Values from experiment

compound	defect level below the conduction band (experimental) [eV]
Ge (second level of triple acceptor, for Ag)	0.28
Si (acceptor, deep, for Au)	0.55
Si ((+/-) occupancy level, negative-U centre, muonium not hydrogen, for muonium)	0.34
GaAs (simple donor, for Si)	0.006
GaP (donor, Ga site, for Sn)	0.065
Ge (for Co)	0.31
CdTe (shallower electron trap, high-resistivity material, for Cl)	0.025
GaAs (donor, for Te)	0.0059